Y3Fe5O12 (Ia-3d, powder, garnet, tetrahedral 24d site, for Fe, 298 K) | measured | hyperfine field 394 kOe
Co2TiSn (Fm-3m, L21, Sn site, positive sign, for Sn, 77 K) | measured | hyperfine field 76 kOe
Cr0.5Zn0.5Fe2O4 (Fd-3m, spinel, tetrahedral A site, for Fe, 298 K) | measured | hyperfine field 508.28 kOe
Ni (for Ni) | measured | hyperfine field 75 kOe
Mn0.2Zn0.8Fe2O4 (B site, fitted pattern 3, in 50 kOe applied field, for Fe, 30 K) | measured | hyperfine field 375 kOe
HgCr2Se4 (Fd-3m, polycrystal, spinel, isotropic part, for Hg, 4.2 K) | measured | hyperfine field 446 kOe
MnF2 (P42/mnm, rutile, about 1% Fe2+ dopant on Mn site, zero applied field, for Fe, 4.2 K) | measured | hyperfine field 227 kOe
Fe0.977Ru0.023 (dilute Ru in metallic iron, for Ru, 4.2 K) | measured | hyperfine field 500 kOe
Cu0.5Ni0.5Fe2O4 (Fd-3m, ceramic, spinel, tetrahedral A site, for Fe, 79 K) | measured | hyperfine field 501 kOe
Fe0.99W0.01 (at dilute 178Hf nuclei from decay of 178W in iron, for Hf, 4.2 K) | measured | hyperfine field 606 kOe
MnTe2 (Pa-3, pyrite, Te site, for Te, 4.2 K) | measured | hyperfine field 114 kOe
Fe3O4 (Fd-3m, inverse spinel, octahedral B site, Fe2+ column, for Fe, 300 K) | measured | hyperfine field 470 kOe
Fe3O4 (powder, A site (pattern I), for Fe, 300 K) | measured | hyperfine field 493 kOe
FeOOH (α, for Fe, 300 K) | measured | hyperfine field 389 kOe
Mn0.2Zn0.8Fe2O4 (B site, fitted pattern 2, in 50 kOe applied field, for Fe, 30 K) | measured | hyperfine field 408 kOe
Fe0.942Si0.058 (Fe with no Si in first two neighbour shells, nominal 3 wt% Si, for Fe, 298 K) | measured | hyperfine field 337.1 kOe
PuP (effective field from NMR, for P) | measured | hyperfine field 51 kOe
Pr2Fe17 (9d6 site, for Fe, 85 K) | measured | hyperfine field 282 kOe
Fe3C (Pnma, cementite (θ), synthesized; site with smaller field, for Fe, 298 K) | measured | hyperfine field 206 kOe
EuZn2 (extrapolated to 0 K, for Eu, 0 K) | measured | hyperfine field 238 kOe
Mn2CoSn (Pm-3m, B2 (disordered), average over distribution including zero-field paramagnetic part, for Sn, 50 K) | measured | hyperfine field 121.5 kOe
FeTiO3 (ilmenite, for Fe, 4.2 K) | measured | hyperfine field 45 kOe
Fe2O3 (R-3c, powder, α (hematite), hematite phase in coal ash prepared at 750 °C in air, for Fe) | measured | hyperfine field 517 kOe
Gd2Fe17N3 (for Gd, 4.2 K) | measured | hyperfine field 47 kOe